Reported measurements

composition, source, density [g/cm³]
"UO2 (Fm-3m, uraninite)", measured, 11
"Mn (γ, face-centered tetragonal, γ phase stabilized at room temperature, 293 K)", measured, 7.2